- Pb0.8Sr0.2Zr0.53Ti0.47O3 (ceramic): ferroelectric Curie temperature (measured) 242 °C
- Ba0.85Ca0.15Zr0.05Ti0.95O3 (ceramic, from dielectric maximum, approximate): ferroelectric Curie temperature (measured) 125 °C